[measured] GaN (hexagonal, in the basal plane): linear thermal expansion coefficient = 5.6 10⁻⁶/K